composition & method & hyperfine field [kOe] \\
\hline
FeOOH (δ, for Fe, 80 K) & experiment & 525 \\
Bi0.8La0.2FeO3 (ceramic, sextet 1, spin-modulated structure, for Fe, 298 K) & experiment & 496.97 \\
Fe (particles electrochemically reduced on carbon electrode, in 4 M KOH, for Fe) & experiment & 330 \\
Co0.99Pt0.01 (cubic, Au from 197Pt decay in Co source, field negative, for Au) & experiment & 990 \\
Fe5C2 (Fe site with highest field of three, for Fe) & experiment & 222 \\
Fe5C2 (χ, site with largest field, for Fe, 298 K) & experiment & 222 \\
Fe4N (corner Fe_A site, for Fe, 298 K) & experiment & 340.6 \\
FeSn2 (film, alloy layer on tinplate, for Sn, 298 K) & experiment & 24.5 \\
GdFe2 (Fd-3m, cubic Laves MgCu2 type, average over Fe sites, for Fe) & experiment & 215 \\
FeSiF6(H2O)6 (x component, for Fe) & experiment & 250 \\
Fe (film, average over 1.2 nm ultrathin film on glass, surface exposed to UHV; not bulk value, for Fe, 15 K) & experiment & 298 \\
Ni2MnSn (Ni site, for Ni, 4.2 K) & experiment & 125 \\